| formula | unit cell, experimental |
|---|---|
| Pb9As4S15 (R3m, gratonite) | a = 17.69 Å, c = 7.83 Å |
| Sn3BrF5 | a = 4.27 Å, b = 12.7 Å, c = 12.7 Å |
| Cs2In2Sb3 (monoclinic) | a = 15.82 Å, b = 7.568 Å, c = 17.998 Å |
| Mo2N (gamma, cubic, partially disordered, some Mo sites vacant) | a = 4.165 Å |
| Na2Ca2Al6Si9O30(H2O)8 (mesolite) | a = 56.7 Å, b = 6.55 Å, c = 18.48 Å |
| CaAl2(Al2Si2O10)(OH)2 (margarite, 2M mica) | a = 5.13 Å |
| NaEuF4 (P-6, hexagonal, low-temperature) | a = 6.044 Å, c = 3.613 Å |
| Bi2O3 (α (bismite), 298 K) | a = 8.166 Å, b = 13.827 Å, c = 5.85 Å |
| HfC0.95 (83 K) | a = 4.634 Å |
| SrFe2As2 (orthorhombic, 90 K) | a = 5.58 Å, b = 5.52 Å, c = 12.3 Å |
| PbZrO3 (cubic, 573 K) | a = 4.15 Å |
| BaAl2O4 (P63, powder, hexagonal) | a = 10.447 Å, c = 8.795 Å |
| Sn (grey) | a = 6.473 Å |
| Tl2CdGeSe4 (tetragonal) | a = 8.014 Å, c = 6.723 Å |
| CsPuF6 (R-3, rhombohedral, CsUF6 isostructural) | a = 8.006 Å, c = 8.37 Å |
| Cs2NaUCl6 | a = 10.935 Å |